- LiCoF4: unit cell (experimental) a = 5.54 Å, b = 4.665 Å, c = 5.447 Å
- Sr6Y1.07Al0.93(BO3)6 (powder, hexagonal axes, NH4OH synthesis): unit cell (experimental) a = 12.179 Å, c = 9.096 Å
- ZnSe (cubic): unit cell (experimental) a = 5.671 Å
- Tb0.65Hf0.35Al3 (R-3m, HoAl3 type): unit cell (experimental) a = 6.031 Å
- LiRh1.5Sb0.5O4 (spinel): unit cell (experimental) a = 8.54 Å
- Ba3.51Sr5.49KNaNb20O60 (ceramic, tetragonal tungsten bronze): unit cell (experimental) a = 12.46 Å, c = 3.951 Å
- MgNi2 (P63/mmc, C36 Laves): unit cell (experimental) a = 4.826 Å, c = 15.832 Å
- LaFeAsO0.85F0.15 (P4/nmm, polycrystal): unit cell (experimental) a = 4.028 Å, c = 8.72 Å